{"formula": "Co (self-diffusion, 99.9+% Co, for Co)", "source": "experimental", "activation energy of diffusion [eV]": 2.9358}
{"formula": "Li (at the melting temperature, for Li)", "source": "experimental", "activation energy of diffusion [eV]": 0.55}
{"formula": "Si (substitutional mechanism, for Al)", "source": "experimental", "activation energy of diffusion [eV]": 3.36}
{"formula": "Si (interstitial mechanism, for Au)", "source": "experimental", "activation energy of diffusion [eV]": 0.38}
{"formula": "Ce0.9Gd0.1O1.95 (fluorite, for O)", "source": "experimental", "activation energy of diffusion [eV]": 0.9}
{"formula": "Si (neutral interstitial Fe, n-type, unconfirmed in bulk, for Fe, 303 to 673 K)", "source": "experimental", "activation energy of diffusion [eV]": 0.84}
{"formula": "Ge (for As, 773 to 973 K)", "source": "experimental", "activation energy of diffusion [eV]": 2.43}
{"formula": "Fe (Im-3m, α, for C)", "source": "experimental", "activation energy of diffusion [eV]": 0.86729}